Measured properties

Experiment gives SnO (film, α, SnO component of film annealed at 200 C, 3.6% oxygen, for Sn, 295 K) a quadrupole splitting of 1.34 mm/s.

Experiments find that CuFe2O4 (ceramic, cubic, magnetic sextet, quenched from 1000 C, for Fe, 298 K) has a quadrupole splitting of 0.11 mm/s.

Experiments find that Gd2Fe14B (16k2 site, for Fe, 85 K) has a quadrupole splitting of 0.3 mm/s.

Experiment gives SbBr3 (powder, given as e2qQ, for Sb, 78 K) a quadrupole splitting of 9.4 mm/s.

Experiment gives Pr2Fe14B (4c site, for Fe, 298 K) a quadrupole splitting of 0.11 mm/s.

Experiments find that KRuO4 (half e2qQ of the excited state, for Ru, 4.2 K) has a quadrupole splitting of 0.37 mm/s.

Experiment gives FeZr2 (for Fe) a quadrupole splitting of 0.88 mm/s.

Experiments find that CuAlTe2 (for Te) has a quadrupole splitting of 4.4 mm/s.